Reported measurements

Q: What band gap has been measured for CdGa2S4 (I-4, defect chalcopyrite, indirect, E perpendicular to c, polarized optical absorption, in the basal plane)?
A: 3.1 eV.